Laboratory data

compound, source, formation enthalpy [kJ/mol]
PaCl4 (298 K), measured, -1043.1
CaWO4 (298 K), measured, -1624
TiO2 (298 K), measured, -944.6
"Ca(OH)2 (portlandite, 298.15 K)", measured, -986.09
USb (298.15 K), measured, -138.5
FeO (298 K), measured, -268.8
NaNO2 (298 K), measured, -358.65
"LaS (cubic, 298 K)", measured, -472.4
"SrH2 (orthorhombic, 298 K)", measured, -177.4
OsS2 (298 K), measured, -146.02
ThCl4 (298.15 K), measured, -1186.6
TaC (298 K), measured, -146.5
TlF (298 K), measured, -325.6
"SiC (alpha hexagonal, 298 K)", measured, -71.55
Eu2O3 (B-type), measured, -1641
"Bi2O3 (monoclinic, 298 K)", measured, -574